Reported measurements

In the laboratory, HgTe (300 K) shows a density of 8.2 g/cm³.
According to lab measurements, Ba6Ge25 (clathrate type-IX, 298 K) has a density of 5.68 g/cm³.
In the laboratory, LiCrP2O7 (P21, calculated from X-ray cell) shows a density of 3.09 g/cm³.
According to lab measurements, K2MnV4O12 (P21/c, ronneburgite, directly measured) has a density of 2.84 g/cm³.
In the laboratory, Ca2Al2SiO7 (P-421m, gehlenite, 298 K) shows a density of 3.038 g/cm³.
According to lab measurements, Al2SiO5 (kyanite, from specific gravity) has a density of 3.6 g/cm³.
In the laboratory, ReSi2 (I4/mmm, tetragonal) shows a density of 10.84 g/cm³.
In the laboratory, Al(OH)3 (powder, commercial hydrated alumina filler) shows a density of 2.42 g/cm³.
According to lab measurements, Ca3Cr2(SiO4)3 (uvarovite garnet) has a density of 3.85 g/cm³.
According to lab measurements, PbMoO4 (wulfenite, given as specific gravity) has a density of 6.8 g/cm³.
According to lab measurements, Rb (Im-3m, bcc) has a density of 1.534 g/cm³.
According to lab measurements, Sr(Mg0.33Ta0.67)O3 (perovskite-type) has a density of 6.859 g/cm³.